Laboratory data

Task: give the experimental result for FeSe0.88 (P4/nmm, tetragonal).
Answer: superconducting temperature 8 K

Task: give the experimental result for YBa2Cu3O6.92 (zero resistance; oxygen content estimated from c-axis parameter).
Answer: superconducting temperature 92.5 K

Task: give the experimental result for V2.95Ga.
Answer: superconducting temperature 14.5 K

Task: give the experimental result for Tl2Ba2CuO6 (heavily overdoped).
Answer: superconducting temperature 15 K